Researchers measured AgGaSe2 and found that its unit cell is a = 5.96 Å. When CaCO3 (P63/mmc, vaterite) is measured, the unit cell is a = 7.151 Å, c = 16.937 Å. When Mg2(CO3)(OH)2(H2O)0.5 (pokrovskite) is measured, the unit cell is a = 9.43 Å, b = 12.27 Å, c = 3.395 Å. When KNd9(SiO4)6O2 (P63, hexagonal, P63) is measured, the unit cell is a = 9.576 Å, c = 7.009 Å.